Reported measurements

| composition | Néel temperature [K], lab-measured |
|---|---|
| PrOs4As12 (Im-3, filled skutterudite, approximate, zero field) | 2.3 |
| CoO (fcc magnetic ion lattice) | 291 |
| GdBa2Cu3O7 (ceramic, Gd sublattice, oxygen-deficient O7-x) | 2.2 |
| SmNiO3 | 225 |
| CrAs (approximate) | 265 |
| BiFeO3 (approximate) | 643 |
| FePt0.5Ir0.5 (powder, CuAuI type) | 505 |
| La1.875Ba0.125CuO4 (approximate, Cu 3d spin ordering, x ~ 1/8) | 35 |
| K2IrCl6 (Fm-3m, K2PtCl6 type) | 3.1 |
| Nd2CuO4 | 220 |
| NaFeO2 (β, weak ferromagnetism sets in at same temperature) | 723 |
| EuFe2As2 (ThCr2Si2 type, Fe-sublattice magnetic/structural transition, not Eu order; residual resistivity ratio 15) | 194 |
| Cr (spin-density wave) | 311 |
| KFeF3 (perovskite) | 112 |
| UCu5 (F-43m, AuBe5 type) | 16 |
| CsNiCl3 (hexagonal ABX3, three-dimensional ordering) | 4.8 |
| TiFe2 (P63/mmc, hexagonal Laves, MgZn2 type, Ti-rich side) | 275 |
| Mn1.8Al0.2O3 (Ia-3, β-Mn2O3 type, cubic, approximate) | 70 |
| K2CoF4 (I4/mmm, K2NiF4 type) | 108 |
| MgCr2O4 (spinel) | 13 |
| YMn6Sn6 | 333 |
| YbFeO3 (rare-earth sublattice ordering only) | 4.6 |
| Mn0.16Fe0.84Ge (P213, B20, helimagnetic ordering temperature) | 220 |
| TlFeS2 (monoclinic) | 190 |